Si (n-type Si, about 0.5 ohm cm, with Al) by measurement -> Schottky barrier for electrons 0.7 eV
SiC (P63mc, (0001) face, 4H, as deposited, ideality factor 1.23, with Ti) by measurement -> Schottky barrier for electrons 1.2 eV
Si (with TiSi2) by measurement -> Schottky barrier for electrons 0.6 eV
GaAs ((100) face, sputtered and/or annealed clean surface, with W) by measurement -> Schottky barrier for electrons 0.94 eV
GaAs (film, (001) face, 2e+17 carriers per cm³, n-type, (4x6) Ga-rich surface, 1x6 interfacial superstructure, with Sb) by measurement -> Schottky barrier for electrons 0.78 eV
Al0.21Ga0.79N (with Pd) by measurement -> Schottky barrier for electrons 1.13 eV
SiC (P63mc, 4H, effective barrier, inhomogeneous contact, annealed at 500 C, with W, 303 to 448 K) by measurement -> Schottky barrier for electrons 1 eV
Si (n-type, baseline device without purposeful interfacial oxide, with Ag) by measurement -> Schottky barrier for electrons 0.69 eV